When Dy is measured, the cohesive energy is 3.1 eV per atom.